compound, source, density [g/cm³]
"HfB2 (ceramic, bulk density)", measured, 11
Ag0.9267Mg0.0733 (298 K), measured, 9.9
MoSi2 (tetragonal), measured, 6.2
GaSe (298 K), measured, 5
"CaB2O4 (III, high-pressure form)", measured, 3.1
"Ca2Al2SiO7 (P-421m, gehlenite)", measured, 3
AlP, measured, 2.4
Li3Bi (cubic), measured, 5
"CaHPO4 (monetite, 298 K)", measured, 2.9
"B (amorphous, brown powder)", measured, 2.4
"SiC (moissanite, synthetic)", measured, 3.2
"Ni (nominal value, 300 K)", measured, 8.9
CaF2, measured, 3.2
"CaMn(SiO4)(OH) (P212121, mozartite, measured specific gravity)", measured, 3.6
NiMn0.02Fe1.9O4 (polycrystal), measured, 5.4
Bi (288 to 293 K), measured, 9.8
"Mg2B2O5 (P-1, triclinic)", measured, 2.9
"CaAl3(PO4)(SO4)(OH)6 (R-3m, woodhouseite, measured specific gravity)", measured, 3
Cu2Te (hexagonal), measured, 7.3
"Cu2FeSnSe4 (tetragonal, X-ray density)", measured, 5.6
Al3Zr (tetragonal), measured, 4.1
CuF2(H2O)2 (monoclinic), measured, 2.9
"Ca2Al2Si3O10(OH)2 (prehnite, mean specific gravity of gem material)", measured, 2.9
"Tb (hexagonal, 298 K)", measured, 8.2
K2TiCl6 (298 K), measured, 2.4
"(NH4)6Mo7O24(H2O)4 (P21/c, monoclinic)", measured, 2.9
"Zn2SiO4 (willemite, specific gravity of natural mineral)", measured, 4
"Er3Ga5O12 (Ia-3d, garnet)", measured, 7.5
SiO2 (298 K), measured, 2.6
"Ca2Al2SiO7 (P-421m, gehlenite)", measured, 3.1
"LiCoO2 (R-3m, layered rhombohedral)", measured, 5
K2Cd(CN)4, measured, 1.8